Values from experiment

composition, source, heat capacity [J/(mol K)]
"Ag (moderate temperatures, up to 400 F)", measured, 27